What is the bandgap of Pt3Th7? It has none, as it is a metal. The bandgap of ThTc2 is 0 eV, as it is metallic. The bandgap of ThP is 0 eV, as it is metallic. Ir5Th is a metallic conductor, and has no bandgap.